Experimental results

compound & method & refractive index \\
\hline
C (Fd-3m, film, at 590 nm, diamond, CVD diamond coating) & experiment & 2.4 \\
Ca5(PO4)3F (P63/m, at 589 nm, fluorapatite, natural Durango crystal, minor Na, rare-earth, Cl; sodium light presumed, along c) & experiment & 1.6326 \\
ZnS (polycrystal, at 10600 nm, hot-pressed Irtran-2) & experiment & 2.19 \\
GaP (at 590 nm, average of ten prisms, undoped to 1e18 cm-3 doped, 297.65 K) & experiment & 3.3675 \\
Ca3Fe2(SiO4)3 (at 589 nm, demantoid (andradite garnet)) & experiment & 1.88 \\
AlN (at 600 nm, in the basal plane, 300 K) & experiment & 2.159 \\
BaCO3 (Pnma, at 589 nm, witherite, aragonite type, vibration along a, greatest principal value) & experiment & 1.677 \\
Ba2NaNb5O15 (least principal value) & experiment & 2.1694 \\
MnWO4 (P2/c, at 589 nm, huebnerite, greatest principal value) & experiment & 2.3 \\
PbF2 (at 589 nm, 9-coordinate polymorph) & experiment & 1.847 \\
Mn(PO3)2 (amorphous, at 546.06 nm, melt-quenched glass) & experiment & 1.577 \\
Ta2O5 (film, at 8000 nm, electron-beam evaporated or sputtered) & experiment & 1.95 \\